| composition | reflectance [%], experimental |
|---|---|
| Al (film, at 550 nm, standard technical mirror layer, fresh) | 89 |
| Fe3C (at 589 nm, cementite) | 56.5 |
| Al2O3 (at 15000 nm, sapphire) | 88 |
| Cr (film, at 1611 nm) | 63.6 |